Reported measurements

Tl3CoCl5 (I4/mcm, powder, Cs3CoCl5 type) by measurement -> unit cell a = 8.431 Å, c = 14.5 Å
Tl2LiFeF6 (R-3m, 12L elpasolite, Cs2NaCrF6 type, metastable high-pressure form) by measurement -> unit cell a = 5.925 Å, c = 29.05 Å
SmGa2Se4 (orthorhombic, full cell, doubled relative to subcell) by measurement -> unit cell a = 21.34 Å, b = 21.6 Å
Cu2FeSn3S8 (rhodostannite, tetragonal) by measurement -> unit cell a = 7.309 Å
CoGa (Pm-3m, B2) by measurement -> unit cell a = 2.875 Å
CaTiO3 (perovskite, pseudocubic doubled cell, natural mineral (Urals)) by measurement -> unit cell a = 7.645 Å
NH4H2AsO4 (H2_2 type) by measurement -> unit cell a = 7.72 Å, c = 7.76 Å
VO2 (low-temperature monoclinic) by measurement -> unit cell a = 5.743 Å, b = 4.517 Å, c = 5.375 Å
PtSi (MnP type) by measurement -> unit cell a = 5.93 Å, b = 3.6 Å, c = 5.6 Å
SiO2 (coesite, B2/b setting, unique axis c) by measurement -> unit cell a = 7.17 Å, b = 7.17 Å, c = 12.38 Å
WSe2 (2H) by measurement -> unit cell a = 3.286 Å
HoBa2Cu3O7 by measurement -> unit cell a = 3.846 Å, b = 3.881 Å, c = 11.64 Å
Pb3Zr5 (P63/mcm, D8_8) by measurement -> unit cell a = 8.529 Å, c = 5.864 Å
Gd2IC (P63/mmc) by measurement -> unit cell a = 3.801 Å, c = 14.794 Å
ThGeSe (tetragonal) by measurement -> unit cell a = 4.033 Å, c = 17.57 Å
Fe2Si (Pm-3m, cubic) by measurement -> unit cell a = 2.81 Å
La5Ir4Sn10 (P4/mbm, Sc5Co4Si10 type) by measurement -> unit cell a = 14.088 Å, c = 4.69 Å
MnFeSi (hexagonal) by measurement -> unit cell a = 8.866 Å, c = 8.655 Å
K2NbOF5 (P4/nmm, tetragonal) by measurement -> unit cell a = 6.12 Å, c = 8.98 Å
(La0.95Sr0.05)2CuO4 (I4/mmm, K2NiF4 type, tetragonal) by measurement -> unit cell a = 3.784 Å, c = 13.211 Å
LaNi2Ge2 (I4/mmm, CeAl2Ga2 type) by measurement -> unit cell a = 4.187 Å, c = 9.918 Å
Li5TiN3 (cubic) by measurement -> unit cell a = 9.72 Å
TiOs (Pm-3m, CsCl) by measurement -> unit cell a = 3.08 Å
Ba(Fe0.67U0.33)O3 ((NH4)3FeF6 type) by measurement -> unit cell a = 8.232 Å